Values from experiment

compound & method & heat of fusion [kcal/mol] \\
\hline
Sn & experiment & 1.7 \\
ICl (β) & experiment & 2.3 \\
NiCl2 & experiment & 18 \\
B2O3 (at 723 K) & experiment & 5.9 \\
Zn (hexagonal) & experiment & 1.8 \\
Ba3(PO4)2 & experiment & 19 \\
PbBr2 & experiment & 4.5 \\
HgBr2 & experiment & 4.6 \\
BiBr3 & experiment & 5.2 \\
BrF3 (solid) & experiment & 2.9 \\
Eu (Im-3m, bcc) & experiment & 2 \\
SiO2 (quartz) & experiment & 2 \\
Eu (Im-3m, bcc) & experiment & 2.2 \\
Bi2Te3 & experiment & 28 \\
Na2Si2O5 (1147 K) & experiment & 8.5 \\
NaI & experiment & 5.2 \\
Ti4O7 & experiment & 54 \\
Ge (Fd-3m, diamond) & experiment & 8.3 \\
Rb & experiment & 0.52 \\
MnS & experiment & 6.4 \\
FeCl3 (to liquid Fe2Cl6, per FeCl3) & experiment & 10 \\
AlBr3 & experiment & 2.8 \\
Ca2P2O7 & experiment & 24 \\
I2 & experiment & 3.7 \\
SO3 (α) & experiment & 6.2 \\
N2O4 (solid, triple point) & experiment & 3.5 \\
TeF6 (under 800 mm Hg) & experiment & 2.1 \\
Ar (solid) & experiment & 0.27 \\
NaCl & experiment & 6.8 \\